Measured properties

CuBr (cubic (Td)) was studied experimentally, and its electron mass equals 0.25 m_e.
CdSnAs2 (I-42d, chalcopyrite) was studied experimentally, and its electron mass equals 0.02 m_e.
As measured, Pb0.99Ge0.01Te (film, rhombohedral, cyclotron mass, T valley, B parallel c, spin down-down transition, n-type, transverse, 2 K) is found to have an electron mass of 0.016 m_e.